As measured, Fe7(P2O7)4 is found to have a unit cell of a = 8.43 Å, b = 9.7 Å, c = 23.66 Å. CuPbTe2O7 (orthorhombic) was studied experimentally, and its unit cell equals a = 7.2 Å, b = 15.05 Å, c = 5.47 Å. Na2In2SiS6 (monoclinic) was studied experimentally, and its unit cell equals a = 12.04 Å. As measured, U (β) is found to have a unit cell of a = 10.76 Å, c = 5.65 Å.